Values from experiment

UNiAl | measured | magnetic order antiferromagnetic
NdCoAsO (polycrystal, zero-field ground state; ferromagnetic at intermediate temperature) | measured | magnetic order antiferromagnetic
NdNiIn (Fe2P type) | measured | magnetic order ferromagnetic
UCoGe (itinerant, coexists with superconductivity) | measured | magnetic order ferromagnetic
Sr2Fe2O5 (Imma, brownmillerite, G-type) | measured | magnetic order antiferromagnetic
LaSrFeO4 (K2NiF4 type, insulating) | measured | magnetic order antiferromagnetic
MnSe (Fm-3m, NaCl type, fcc type 2) | measured | magnetic order antiferromagnetic
Fe3NiN (fcc) | measured | magnetic order ferromagnetic
NpBr4 | measured | magnetic order antiferromagnetic
MnCrO4 | measured | magnetic order antiferromagnetic
Co3C | measured | magnetic order ferromagnetic
Cs0.8Fe1.6Se2 (245-type, Fe-vacancy-ordered ThCr2Si2 type) | measured | magnetic order antiferromagnetic
CoF2 (spins along c) | measured | magnetic order antiferromagnetic
FeOOH (α (goethite), with weak parasitic ferrimagnetism) | measured | magnetic order antiferromagnetic
CuSO4(H2O)5 (triclinic) | measured | magnetic order antiferromagnetic
NdCo2Ge2 | measured | magnetic order antiferromagnetic
Pr2Fe23B3 (I-43d) | measured | magnetic order ferromagnetic
Ho2Ir2O7 (Fd-3m, pyrochlore) | measured | magnetic order antiferromagnetic
Sm4Bi3 | measured | magnetic order antiferromagnetic
La0.5Sr0.5MnO3 (bulk, metallic, F-type) | measured | magnetic order ferromagnetic
TmCu3Fe4O12 (Pn-3, A-site-ordered quadruple perovskite) | measured | magnetic order ferrimagnetic
CaBaCo4O7 | measured | magnetic order ferrimagnetic
Co2MnAl | measured | magnetic order ferromagnetic
Mn2O3 | measured | magnetic order antiferromagnetic
Mn3Si (Fm-3m, DO3 type, incommensurate spin density wave) | measured | magnetic order antiferromagnetic
UPd2Al3 (hexagonal, coexists with superconductivity) | measured | magnetic order antiferromagnetic
CoSO4 (β) | measured | magnetic order antiferromagnetic
CoMnSb (F-43m, C1_b half-Heusler) | measured | magnetic order ferromagnetic
La0.8Ba0.2Mn0.8Fe0.1Ti0.1O3 (C2/c, polycrystal, monoclinic perovskite, observed at room temperature, 298 K) | measured | magnetic order ferromagnetic
SrTbO3 (Pnma, perovskite) | measured | magnetic order antiferromagnetic
Pr2O2Bi (polycrystal) | measured | magnetic order antiferromagnetic
PrRu2Si2 | measured | magnetic order ferromagnetic